Experimental results

When AgSbS2 (miargyrite, natural mineral, mean value) is measured, the microindentation hardness is 110 kgf/mm².
When ZnTe ((110) face, loads of 30 and 100 g) is measured, the microindentation hardness is 78 kgf/mm².